composition & method & activation energy of diffusion [kcal/mol] \\
\hline
Au (polycrystal, for Ni) & experiment & 46 \\
Ni0.4876Ga0.5124 (polycrystal, for Ni, 1083 to 1384 K) & experiment & 50 \\
Au (for Ag, 903 to 1283 K) & experiment & 40.2 \\
Fe0.937Si0.063 (polycrystal, for Fe, 1073 to 1573 K) & experiment & 54.9 \\
Tl (for Tl, along c) & experiment & 22.9 \\
TiO2 (polycrystal, for Fe, 1043 to 1273 K) & experiment & 55 \\
Zn (P63/mmc, hcp, for Zn, along c) & experiment & 21.8 \\
Cu0.533Zn0.467 (polycrystal, β, ordered, local fit to curved Arrhenius plot near 300 C, for Zn, 573 K) & experiment & 32 \\
Zr (polycrystal, β, for Fe, 1173 to 1673 K) & experiment & 27 \\
Cu0.902Pt0.098 (for Cu, 1172 to 1319 K) & experiment & 52.8 \\
W (β, chemical diffusion, 2 at% Pt, from higher temperatures, for Pt, 1573 to 2016 K) & experiment & 139 \\
UN (Fm-3m, polycrystal, rock-salt, approximate value, for N, 1973 to 2273 K) & experiment & 56 \\
KAlSi3O8 (microcline, for O) & experiment & 29.6 \\
Ca2SiO4 (α', for Ca) & experiment & 65 \\
Ni (for D, 576 to 967 K) & experiment & 8.94 \\
InAs (F-43m, zinc blende, for Ge, 873 to 1173 K) & experiment & 27 \\